Values from experiment

GaPO4 (low-temperature form, point group 32, 298 K) by measurement -> elastic constant C33 102 GPa